Values from experiment

Ga2Se3 (defect zinc blende) | measured | unit cell a = 5.43 Å
CdS (film, hexagonal, nanocrystalline, about 2 nm crystallites, single broad peak, along c) | measured | unit cell c = 6.652 Å
CeB4 (P4/mbm, D1e) | measured | unit cell a = 7.21 Å, c = 4.09 Å
ZnSb2O6 (tetragonal distorted rutile) | measured | unit cell a = 4.66 Å, c = 9.24 Å
Co2TaAl (Fm-3m, L2_1) | measured | unit cell a = 5.93 Å
NaWO3 (Pm-3m, cubic) | measured | unit cell a = 3.85 Å
Mg5Tl2 (powder, Mg5Ga2 type) | measured | unit cell a = 14.285 Å, b = 7.328 Å, c = 6.197 Å
RhBi (NiAs type) | measured | unit cell a = 4.075 Å, c = 5.669 Å